Measured properties

## Y2O2Bi (I4/mmm, powder, ThCr2Si2 type)
Lab-measured results
unit cell: a = 3.873 Å, c = 13.247 Å

## Tl2SrFe(NO2)6 (J2_1 or related cubic structure)
Lab-measured results
unit cell: a = 10.42 Å